Laboratory data

By experiment, one obtains for Cd0.2Zn0.8Te (gap mode of Cd, not main mode, 293 K) a zone-centre TO phonon of 152 cm⁻¹.
Measurements on RbF yield a zone-centre TO phonon of 160 cm⁻¹.
By experiment, one obtains for SiC (F-43m, film, 3C, epilayer on Si(100)) a zone-centre TO phonon of 796 cm⁻¹.
By experiment, one obtains for GaSb a zone-centre TO phonon of 226 cm⁻¹.
Measurements on NaI (Fm-3m, NaCl type) yield a zone-centre TO phonon of 117 cm⁻¹.
Measurements on NaCl (reststrahlen frequency) yield a zone-centre TO phonon of 161 cm⁻¹.
By experiment, one obtains for NH4Br (solid) a zone-centre TO phonon of 144 cm⁻¹.
Measurements on PbF2 (Fm-3m, fluorite, 298 K) yield a zone-centre TO phonon of 106 cm⁻¹.
Measurements on UO2 (fluorite) yield a zone-centre TO phonon of 281 cm⁻¹.
Measurements on AlN (P63mc, wurtzite, E1, 298 K) yield a zone-centre TO phonon of 669 cm⁻¹.
By experiment, one obtains for GaAs (n-type) a zone-centre TO phonon of 270 cm⁻¹.
Measurements on Ge (Fd-3m, diamond, 298 K) yield a zone-centre TO phonon of 301 cm⁻¹.
Measurements on EuF2 (Fm-3m, fluorite, infrared-active F1u mode) yield a zone-centre TO phonon of 194 cm⁻¹.
By experiment, one obtains for Si (first-order Raman band, silica-covered silicon, ambient conditions) a zone-centre TO phonon of 520 cm⁻¹.
Measurements on Si (cubic, degenerate TO and LO, 298 K) yield a zone-centre TO phonon of 521 cm⁻¹.
Measurements on SiC (P63mc, 2H, E1, planar optic) yield a zone-centre TO phonon of 799 cm⁻¹.
Measurements on ZnS (P63mc, wurtzite) yield a zone-centre TO phonon of 279 cm⁻¹.
Measurements on Al0.15Ga0.85N (film, A1, along c) yield a zone-centre TO phonon of 542 cm⁻¹.
By experiment, one obtains for Cd0.95Zn0.05Te (main mode of mixed crystal, 80 K) a zone-centre TO phonon of 142 cm⁻¹.
Measurements on In0.75Ga0.25As (F-43m, polycrystal, zincblende, GaAs-type mode, 298 K) yield a zone-centre TO phonon of 248 cm⁻¹.
Measurements on CsI yield a zone-centre TO phonon of 62 cm⁻¹.
Measurements on MgO (cubic) yield a zone-centre TO phonon of 401 cm⁻¹.
Measurements on ZnO (P63mc, wurtzite, E1, in the basal plane, 298 K) yield a zone-centre TO phonon of 410 cm⁻¹.
Measurements on ZnO (A1) yield a zone-centre TO phonon of 381 cm⁻¹.